NdV2Al20 (Fd-3m, CeCr2Al20 type) was studied experimentally, and its Curie temperature equals 1.8 K. As measured, PbFe12O19 (powder, M-type hexaferrite) is found to have a Curie temperature of 718 K. USbSe (P4/nmm, ZrSiS type) was studied experimentally, and its Curie temperature equals 128 K. As measured, FeMgCrO4 (spinel, approximate; very weakly magnetic at room temperature) is found to have a Curie temperature of 323 K. GdOs2 (P63/mmc, MgZn2 type) was studied experimentally, and its Curie temperature equals 66 K. As measured, Zr0.9Hf0.1Zn2 (approximate) is found to have a Curie temperature of 11 K. Ga0.875Mn0.125As (ZnS structure, approximate, highest measured value) was studied experimentally, and its Curie temperature equals 185 K. CrBe12 (tetragonal) was studied experimentally, and its Curie temperature equals 50 K. As measured, CrNiP is found to have a Curie temperature of 140 K. SrFe12O19 (P63/mmc, magnetoplumbite (M-type)) was studied experimentally, and its Curie temperature equals 750 K. As measured, EuH2 (Pnma, PbCl2 type) is found to have a Curie temperature of 18 K. As measured, La0.6Sm0.1Ba0.3MnO3 is found to have a Curie temperature of 290 K.